formula, source, elastic constant C13 [GPa]
"Ca10Mg2Al4(SiO4)5(Si2O7)2(OH)4 (vesuvianite, 298 K)", lab-measured, 44
"La3Ga5SiO14 (P321, langasite)", lab-measured, 98.87
PbTiO3 (tetragonal), lab-measured, 70
BeO, lab-measured, 88.48
La3Ga5SiO14 (langasite), lab-measured, 98.87
"Ru (hexagonal, 293 K)", lab-measured, 167.4
"C (P63/mmc, graphite, corrected value)", lab-measured, 7.8
"Mg1.826Fe0.162SiO4 (olivine, 298 K)", lab-measured, 71.5